Experimental results

According to lab measurements, Ni (polycrystal, annealed, commercial purity) has a Young's modulus of 200 GPa.
According to lab measurements, Cu (polycrystal, annealed, approximate value, 298 K) has a Young's modulus of 112.78 GPa.